Reported measurements

[experimental] Na (5 K): density = 1.013 g/cm³
[experimental] NaH (Fm-3m, rock salt, X-ray density): density = 1.36 g/cm³